Laboratory data

By experiment, one obtains for MgO (crystalline, 298 K) a bulk modulus of 163 GPa.

By experiment, one obtains for CaCu2Si2 a bulk modulus of 93 GPa.

Measurements on Re yield a bulk modulus of 363 GPa.

By experiment, one obtains for Ag (approximate value) a bulk modulus of 100 GPa.

By experiment, one obtains for BaSO4 (barite, adiabatic, Voigt-Reuss-Hill average, 298 K) a bulk modulus of 55 GPa.

By experiment, one obtains for Rh (fcc) a bulk modulus of 276 GPa.

Measurements on NaBr (Fm-3m, rock salt, adiabatic, from single-crystal elastic constants, 300 K) yield a bulk modulus of 19.91 GPa.

By experiment, one obtains for TiC (polycrystal, cubic, 293 K) a bulk modulus of 242 GPa.